Experimental results

## DyBi (Fm-3m, NaCl type)
Lab-measured results
Néel temperature: 12 K

## NaYNiWO6 (double perovskite, incommensurate sinusoidal spin order)
Lab-measured results
Néel temperature: 21 K

## Bi0.15Ca0.85MnO3
Lab-measured results
Néel temperature: 126 K

## KCoF3 (cubic perovskite)
Lab-measured results
Néel temperature: 114 K

## NdFe0.5V0.5O3 (G-type)
Lab-measured results
Néel temperature: 304 K

## HoBa2Cu3O7 (Ho ordering, hyperfine-induced, with stacking faults, for Ho)
Lab-measured results
Néel temperature: 0.19 K

## GdCo2Si2 (I4/mmm, ThCr2Si2 type)
Lab-measured results
Néel temperature: 45 K

## YBa2Fe3O8 (P4/mmm, approximate, typical of the series)
Lab-measured results
Néel temperature: 650 K